{"formula": "Cu6Si2S7 (mC60)", "source": "measured", "monoclinic angle β [°]": 92.08}
{"formula": "NbTe2 (β, monoclinic)", "source": "measured", "monoclinic angle β [°]": 134.59}
{"formula": "NaSb (monoclinic)", "source": "measured", "monoclinic angle β [°]": 117.6}
{"formula": "Ca3UO6 (monoclinic)", "source": "measured", "monoclinic angle β [°]": 90.568}
{"formula": "Al4Si4O10(OH)8(H2O)4 (halloysite)", "source": "measured", "monoclinic angle β [°]": 100.2}
{"formula": "Cd5(VO)V2(PO4)6", "source": "measured", "monoclinic angle β [°]": 103.07}
{"formula": "Ca(UO2)2Si2O7(H2O)6 (uranophane)", "source": "measured", "monoclinic angle β [°]": 97.3}
{"formula": "Mg3(PO4)2(H2O)8 (bobierrite)", "source": "measured", "monoclinic angle β [°]": 104}
{"formula": "FePO4 (powder, monoclinic)", "source": "measured", "monoclinic angle β [°]": 95.694}
{"formula": "K4.5Sn4(OH)0.5(NH3)1.75", "source": "measured", "monoclinic angle β [°]": 90.92}
{"formula": "NaMo2P3O13 (ζ)", "source": "measured", "monoclinic angle β [°]": 126.14}
{"formula": "TlYP2O7 (NaFeP2O7 (I) type)", "source": "measured", "monoclinic angle β [°]": 105.59}
{"formula": "Li2FeSiO4 (monoclinic P21/n)", "source": "measured", "monoclinic angle β [°]": 99.18}
{"formula": "Pb2Nb2Se4O15 (monoclinic)", "source": "measured", "monoclinic angle β [°]": 94.503}
{"formula": "YIr3B2 (ErIr3B2 type)", "source": "measured", "monoclinic angle β [°]": 92.8}
{"formula": "K2PbCu4O2(SO4)4 (eleomelanite)", "source": "measured", "monoclinic angle β [°]": 104.41}
{"formula": "CaHPO4(H2O)2 (brushite)", "source": "measured", "monoclinic angle β [°]": 118.4}
{"formula": "CaMgSi2O6 (diopside)", "source": "measured", "monoclinic angle β [°]": 105.79}
{"formula": "(NH4)3P3O9 (P21/n setting)", "source": "measured", "monoclinic angle β [°]": 101.63}
{"formula": "Fe2(SO4)3(H2O)7 (kornelite)", "source": "measured", "monoclinic angle β [°]": 97}
{"formula": "Cu2(UO2)2(VO4)2(OH)2(H2O)6 (sengierite, natural mineral)", "source": "measured", "monoclinic angle β [°]": 103.67}
{"formula": "Ba(N3)2(H2O)", "source": "measured", "monoclinic angle β [°]": 104.7}
{"formula": "MgCO3(H2O)5 (lansfordite)", "source": "measured", "monoclinic angle β [°]": 101.75}
{"formula": "Al2(NH4)(PO4)2(OH)(H2O)2 (monoclinic)", "source": "measured", "monoclinic angle β [°]": 103.59}